Reported measurements

formula & method & ferroelectric Curie temperature [°C] \\
\hline
BaLi0.3Al1.7F0.6O3.4 (hexagonal) & experiment & 140 \\
BaTiO3 (approximate, unstrained) & experiment & 120 \\
SrBi4Ti4O15 & experiment & 530 \\
BiFeO3 (perovskite, approximate) & experiment & 820 \\
LiTaO3 & experiment & 610 \\
BaTiO3 (P4mm, tetragonal, transition to cubic paraelectric phase) & experiment & 130 \\
K0.5Na0.5NbO3 (perovskite, approximate) & experiment & 420 \\
Pb0.5TaO3 (close to tetragonal tungsten bronze) & experiment & 260 \\
Ba0.77Ca0.23TiO3 & experiment & 106 \\
Ba0.95Ca0.05Ti0.95Sn0.05O3 (ceramic) & experiment & 55 \\
CaBi2Nb2O9 (ceramic, Aurivillius, textured 95%, TGG) & experiment & 930 \\
LiNbO3 (approximate) & experiment & 1200 \\
Ba0.946Ca0.054Ti0.9098Sn0.0902O3 (ceramic, rhombohedral-orthorhombic-tetragonal phase boundary) & experiment & 60 \\
Pb(Zn0.3333Nb0.6667)O3 (perovskite, relaxor, temperature of dielectric maximum) & experiment & 140 \\
Pb0.988(Ti0.48Zr0.52)0.976Nb0.024O3 (ceramic, perovskite, tetragonal) & experiment & 365 \\
BaBi3Ti2NbO12 (Bi4Ti3O12-related layered perovskite) & experiment & 270 \\
K0.38Na0.58Li0.04Nb0.91Ta0.05Sb0.04O3 & experiment & 337 \\
Ba0.85Ca0.15Ti0.9Zr0.1O3 (ceramic, rhombohedral-orthorhombic-tetragonal phase boundary) & experiment & 82 \\
Pb0.98Sr0.02((Zr0.53Ti0.47)0.98Al0.01Nb0.01)O3 (ceramic) & experiment & 350 \\
Pb3MgNb2O9 (perovskite, relaxor, peak of diffuse Curie temperature distribution, approximate) & experiment & -12 \\
CaBi2Nb2O9 (ceramic, Aurivillius, textured 70%, spark plasma sintered) & experiment & 943 \\
KNb0.37Ta0.63O3 (perovskite) & experiment & 20 \\
CaBi4Ti4O15 & experiment & 790 \\
KNbO3 (on heating, cubic-tetragonal transition) & experiment & 435 \\